Experimental results

formula	Vickers hardness (measured) [GPa]
Pd77.5Cu6Si16.5 (amorphous, metallic glass)	4.88
Si3N4 (ceramic, ceramic grade optimized for hardness)	18.9
Si (Fd-3m, (100) face, diamond)	9.3
SiC (ceramic, 1.65 wt% Al additive, hot pressed 2200 C)	20.8
WC (hexagonal, microhardness, approximate, 298 K)	18
MgAl2O4 (100 gm load, approximate average over grain sizes, 298 K)	17
Ti2AlC (MAX phase, hexagonal)	5.55
Ni (polycrystal, 10 kg load, carbonyl nickel powder metallurgy, 298 K)	0.75
GaN (P63mc, wurtzite, 2 N load, average, as-grown)	12
(ZrO2)0.97(Y2O3)0.03 (ceramic, tetragonal, grain size 1.79 um)	10.9
Mo2C (α, orthorhombic)	19.5
B4C (ceramic, rhombohedral, hot pressed, 1 kg load)	26